Measured properties

Researchers measured Cu (RRR 100, 94 K) and found that its thermal conductivity is 474 W/(m K). When TiO2 (lattice part, 298 K) is measured, the thermal conductivity is 5.2 W/(m K). Researchers measured Th (600 K) and found that its thermal conductivity is 56 W/(m K). When Cu0.7Zn0.3 (300 K) is measured, the thermal conductivity is 100 W/(m K). When Ba4In8Sb16 (polycrystal, ingot sample, total, approximate, 298 K) is measured, the thermal conductivity is 1.7 W/(m K). Researchers measured AgCl (cubic) and found that its thermal conductivity is 1.2 W/(m K). Researchers measured PuO2 (1500 K) and found that its thermal conductivity is 2.3 W/(m K). Researchers measured BeO (P63mc, bromellite, 250 K) and found that its thermal conductivity is 420 W/(m K). Researchers measured S (100 K) and found that its thermal conductivity is 0.56 W/(m K). Researchers measured Ni (solid at melting point, 1727 K) and found that its thermal conductivity is 70 W/(m K). When Ag (Fm-3m, 200 K) is measured, the thermal conductivity is 430 W/(m K). When BeO (ceramic, 99% BeO, 298 K) is measured, the thermal conductivity is 243 W/(m K). When Ni (293.15 K) is measured, the thermal conductivity is 92 W/(m K). When KAl3Si3O10(OH)2 (muscovite, 293 K) is measured, the thermal conductivity is 2.3 W/(m K). Researchers measured SnO2 (along [001], 1173 K) and found that its thermal conductivity is 12 W/(m K). Researchers measured KAlSi2O6 (leucite, 298 K) and found that its thermal conductivity is 1.5 W/(m K). Researchers measured Ti3AlC2 (312 MAX phase, lattice part, 298 K) and found that its thermal conductivity is 19 W/(m K). Researchers measured BN (pyrolytic, parallel to layers, 95.6% dense, in the basal plane, 100 K) and found that its thermal conductivity is 500 W/(m K). Researchers measured CeO2 (1292 K) and found that its thermal conductivity is 1.7 W/(m K). Researchers measured Se (amorphous, 273 K) and found that its thermal conductivity is 0.43 W/(m K). When Au (pure, 373 K) is measured, the thermal conductivity is 294 W/(m K). Researchers measured Be (P63/mmc, hcp, 273 K) and found that its thermal conductivity is 184 W/(m K). When Cr2AlC (lattice part, Wiedemann-Franz electronic part subtracted, 298 K) is measured, the thermal conductivity is 14 W/(m K). Researchers measured UO2 (ceramic, 3-10% porosity, 1273 K) and found that its thermal conductivity is 2.9 W/(m K).